{"formula": "MoC (298 K)", "source": "measured", "formation enthalpy [kJ/mol]": -8.368}
{"formula": "Fe0.945O (298 K)", "source": "measured", "formation enthalpy [kJ/mol]": -263}